BaTiO3 (P4mm, at 514.5 nm, tetragonal, along c, 291.65 K) | lab-measured | refractive index 2.4247